Table 2. Energy gap of some solids
Material	$E_g$ (eV)
CdSnSBr₂	2.72
cadmium fluoride (CdF₂)	8.0